It takes 2.5 eV to lift an electron across the band gap of Li2ZnGeSe4. CsZnErTe3's band gap is about 2.12 eV.